Measurements on BaTiO3 (tetragonal, constant electric field, 298 K) yield an elastic constant C66 of 127 GPa.